- TaN (powder, CoSn type): unit cell (lab-measured) a = 5.192 Å, c = 2.908 Å
- Ca2Ge (orthorhombic): unit cell (lab-measured) a = 9.07 Å, b = 7.73 Å, c = 4.83 Å
- Rb2KPrF7 (cubic, (NH4)3ZrF7 type): unit cell (lab-measured) a = 9.383 Å
- AgCl (Fm-3m, NaCl type, 298 K): unit cell (lab-measured) a = 5.546 Å
- SrMn8O16 (strontiomelane, P21/n setting): unit cell (lab-measured) a = 10 Å, b = 5.758 Å, c = 9.88 Å
- Pd0.5Zn0.5F2 (P42/mnm, rutile): unit cell (lab-measured) a = 4.832 Å, c = 3.257 Å
- BaCrO3 (R-3m, 9R): unit cell (lab-measured) a = 5.62 Å
- Bi2Pb0.3Sr2Ca2Cu3O10.2347 (ceramic, Bi-2223, orthorhombic, nominal composition, sample 80% Bi-2223 with Bi-2212, sintered at 830 C): unit cell (lab-measured) a = 5.365 Å, b = 5.454 Å, c = 37.212 Å
- Fe3O4 (Fd-3m, ceramic, spinel, quenched from 1320 C in CO2): unit cell (lab-measured) a = 8.4 Å
- Cu3Sb (Fm-3m, β, BiF3 (D0_3) type, 748 K): unit cell (lab-measured) a = 6.01 Å
- Pb10(CrO4)3(SiO4)3F2 (P63/m, apatite): unit cell (lab-measured) a = 9.973 Å, c = 7.401 Å
- MgFe0.6Cr1.4O4 (Fd-3m, powder, spinel): unit cell (lab-measured) a = 8.379 Å
- Fe81Ga19 (Pm-3m, B2, water-quenched): unit cell (lab-measured) a = 2.905 Å
- Nd0.05Gd0.95Ca4O(BO3)3: unit cell (lab-measured) a = 8.1 Å, b = 16.031 Å, c = 3.562 Å
- NaPb3 (fcc): unit cell (lab-measured) a = 4.88 Å
- Sm4S3(Si2O7): unit cell (lab-measured) a = 11.839 Å